{"formula": "NaAlSi3O8 (P-1, albite, 298 K)", "source": "measured", "heat capacity [J/(mol K)]": 205}
{"formula": "InSb (F-43m, zincblende, 300 K)", "source": "measured", "heat capacity [J/(mol K)]": 49}
{"formula": "Na2Ti2O5 (orthorhombic, 298.15 K)", "source": "measured", "heat capacity [J/(mol K)]": 174}
{"formula": "Co (P63/mmc, hcp, 293 K)", "source": "measured", "heat capacity [J/(mol K)]": 25}
{"formula": "Re3As7 (298.15 K)", "source": "measured", "heat capacity [J/(mol K)]": 249}
{"formula": "(Al2O3)1.74(GeO2) (ceramic, germanium mullite, 300 K)", "source": "measured", "heat capacity [J/(mol K)]": 240}
{"formula": "Fe2O3 (298.15 K)", "source": "measured", "heat capacity [J/(mol K)]": 104}
{"formula": "Ca (298 K)", "source": "measured", "heat capacity [J/(mol K)]": 26}
{"formula": "U (273 K)", "source": "measured", "heat capacity [J/(mol K)]": 27}
{"formula": "Ba3(AsO4)2 (298.15 K)", "source": "measured", "heat capacity [J/(mol K)]": 257}
{"formula": "CuSO4(H2O)5", "source": "measured", "heat capacity [J/(mol K)]": 280}
{"formula": "C (graphite, 298.15 K)", "source": "measured", "heat capacity [J/(mol K)]": 8.5}
{"formula": "Pb (mean over range, 273 to 373 K)", "source": "measured", "heat capacity [J/(mol K)]": 27}
{"formula": "Zr (293 K)", "source": "measured", "heat capacity [J/(mol K)]": 26}
{"formula": "SiO2 (amorphous, quartz glass fibre, 99.9% pure)", "source": "measured", "heat capacity [J/(mol K)]": 45}
{"formula": "BAs (298.15 K)", "source": "measured", "heat capacity [J/(mol K)]": 32}
{"formula": "Al (conductor material)", "source": "measured", "heat capacity [J/(mol K)]": 24}
{"formula": "RbCl (298.15 K)", "source": "measured", "heat capacity [J/(mol K)]": 52}
{"formula": "Ag2O (powder, finely pulverized, 298 K)", "source": "measured", "heat capacity [J/(mol K)]": 66}
{"formula": "BaTiO3 (300 K)", "source": "measured", "heat capacity [J/(mol K)]": 120}
{"formula": "PbO (P4/nmm, litharge, 298.15 K)", "source": "measured", "heat capacity [J/(mol K)]": 46}
{"formula": "Sr(NO3)2 (298 K)", "source": "measured", "heat capacity [J/(mol K)]": 150}
{"formula": "P (white form, inferred from melting point)", "source": "measured", "heat capacity [J/(mol K)]": 24}
{"formula": "Mn3ZnC (302 K)", "source": "measured", "heat capacity [J/(mol K)]": 140}